{"formula": "Al2O3 (α, along c)", "source": "experimental", "refractive index": 1.76}
{"formula": "Al2Si2O5(OH)4 (at 589 nm, kaolinite, anisotropic crystal)", "source": "experimental", "refractive index": 1.56}
{"formula": "Au ((110) face, at 1240 nm, electropolished)", "source": "experimental", "refractive index": 0.13}
{"formula": "BaF2 (at 10000 nm)", "source": "experimental", "refractive index": 1.42}
{"formula": "LiNbO3 (n0, in the basal plane)", "source": "experimental", "refractive index": 2.286}
{"formula": "SrTiO3 (at 530 nm)", "source": "experimental", "refractive index": 2.446}
{"formula": "Ca0.82Ce0.24Nb0.90Ta0.62Ti0.50O6 (Pnma, at 589 nm, vigezzite, greatest principal value)", "source": "experimental", "refractive index": 2.315}
{"formula": "Sr2SiO4 (at 589 nm, greatest principal value)", "source": "experimental", "refractive index": 1.758}